## SiO2 (amorphous, at 7000 nm, fused quartz)
Experimental results
refractive index: 1.098

## Al (at 495.9 nm)
Experimental results
refractive index: 0.78